Nb (for D) | measured | activation energy of diffusion 0.129 eV
Si (for Al) | measured | activation energy of diffusion 3.5 eV
Si (interstitial diffusion, for Li, 298 to 1623 K) | measured | activation energy of diffusion 0.655 eV
Be (for Be, along c) | measured | activation energy of diffusion 1.7086 eV
Pb (for Pb) | measured | activation energy of diffusion 1.11 eV
Ti (P63/mmc, α, 0-1.5 at.% C, for C, 973 to 1153 K) | measured | activation energy of diffusion 1.89 eV
RbCl (for Na, 773 to 980 K) | measured | activation energy of diffusion 2.06 eV
MgO (Fm-3m, rocksalt, doped with 800 ppm Sc, for Cr) | measured | activation energy of diffusion 3.03 eV
GaAs (fast component, for Cr, 1023 to 1273 K) | measured | activation energy of diffusion 0.83 eV
Fe (Im-3m, α, for C) | measured | activation energy of diffusion 0.78489 eV
LiTaO3 (effective, proton exchange in pyrophosphoric acid, for H, along c) | measured | activation energy of diffusion 2.25 eV
InSb (for Se) | measured | activation energy of diffusion 1.87 eV
GaAs (excess arsenic pressure, for Mn) | measured | activation energy of diffusion 2.49 eV
Lu (hcp, H migration in alpha-Lu-H solid solution with H/Lu 0.18-0.25, from short-range ordering, for H, 160 to 190 K) | measured | activation energy of diffusion 0.45 eV
Fe (α, for H) | measured | activation energy of diffusion 0.08326 eV
Mg (P63/mmc, hcp, self-diffusion, for Mg) | measured | activation energy of diffusion 1.4 eV
Ag (mono-vacancy contribution, from analysis of several experimental data sets, for Ag) | measured | activation energy of diffusion 1.76 eV
Si (amorphous, film, hydrogenated a-Si:H, deposited at 300 C, approximate, for H) | measured | activation energy of diffusion 1.6 eV
Mo (Im-3m, bcc, for Mo) | measured | activation energy of diffusion 4.7779 eV
NaCl (for Na, 873 to 993 K) | measured | activation energy of diffusion 1.97 eV
Mg (hcp, self-diffusion, second of two listed values, for Mg) | measured | activation energy of diffusion 1.41 eV
Fe0.872Cr0.128 (α, for Cr, 1173 to 1473 K) | measured | activation energy of diffusion 2.38 eV
Si (for Ge, 1423 to 1623 K) | measured | activation energy of diffusion 5.28 eV
Pr (hcp, for Au) | measured | activation energy of diffusion 0.85 eV